Measured properties

[measured] K2CrO4 (Pnma, tarapacaite, from unit cell): density = 2.736 g/cm³
[measured] FeHo6Sb2 (powder, Fe2P type, X-ray density): density = 9.019 g/cm³
[measured] ZrSiO4 (I41/amd, zircon, calculated from unit cell): density = 4.714 g/cm³
[measured] Be2SiO4 (phenakite, specific gravity, natural gem): density = 2.95 g/cm³